Experimental results

Cu0.7Zn0.3 by measurement -> heat capacity 24 J/(mol K)
LiNbO3 (R3c, near-stoichiometric composition, 298 K) by measurement -> heat capacity 96 J/(mol K)
CuO (298.15 K) by measurement -> heat capacity 42 J/(mol K)
Ca (298 K) by measurement -> heat capacity 25 J/(mol K)
K2Cr2O7 (α, 298 K) by measurement -> heat capacity 220 J/(mol K)
ThS2 (orthorhombic) by measurement -> heat capacity 70 J/(mol K)
Ni (293 K) by measurement -> heat capacity 25 J/(mol K)
Na (298 K) by measurement -> heat capacity 28 J/(mol K)